## Ar (Fm-3m, fcc)
Measured results
Debye temperature: 92 K

## Cs (from data between one third of the Debye temperature and the Debye temperature, resistivity)
Measured results
Debye temperature: 37 K